YbPd2Si2
Band gap: 0 eV

FePd3
Band gap: 0 eV